Measured properties

composition & method & microindentation hardness [kgf/mm²] \\
\hline
Si3N4 & experiment & 3350 \\
CrN (Fm-3m, B1) & experiment & 1100 \\
ZrB2 (approximate, 298 K) & experiment & 1970 \\
Mn3O4 (hausmannite, natural mineral, mean value) & experiment & 587 \\
LaSi2 (load 30-80 g) & experiment & 476 \\
CrN & experiment & 1090 \\
HfC (Fm-3m, NaCl type) & experiment & 2700 \\
CrSi2 (hexagonal) & experiment & 1150 \\
HfSi2 (Cmcm, C49) & experiment & 865 \\
YC2 (load 400 g) & experiment & 400 \\
Nb2Zn3 (polycrystal, phase grains in two-phase Nb-Zn alloy, 20-50 g load, 298 K) & experiment & 890 \\
MoSi2 (100 g load) & experiment & 1260 \\
YbB6 (100 g load) & experiment & 2660 \\
Cu3AsS4 (enargite, natural mineral, mean value) & experiment & 239 \\
TiB2 & experiment & 3370 \\
Ce2S3 (cubic) & experiment & 403 \\
Fe (projected-area hardness from both Knoop diagonals, 0.98 N load, high-purity metal) & experiment & 198 \\
OsB2 & experiment & 2900 \\
Cr3Si (50 g load) & experiment & 1000 \\
MoSi2 (cast, load 50 g) & experiment & 707 \\
HfC0.98 (load 50 g) & experiment & 2830 \\
RuB2 & experiment & 2260 \\
HfC0.80 (load 50 g) & experiment & 2280 \\
Cr2N (hexagonal) & experiment & 1570 \\
LiSrAlF6 (Cr-doped laser crystal) & experiment & 197 \\
Al8Mg5 (polycrystal, β, 50 g load) & experiment & 220 \\
KBr (Fm-3m, (100) face, rock-salt, bulk value) & experiment & 9 \\
Mo3Si (Pm-3n, A15, 100 g load) & experiment & 1310 \\
Cu87.35Al11.8Cr0.5Zr0.35 (polycrystal, solid solution, homogenized at 800 C and quenched) & experiment & 203 \\
Mo2B (50 g load) & experiment & 2500 \\
NbC (cubic (A1)) & experiment & 2400 \\
ZrC & experiment & 2920 \\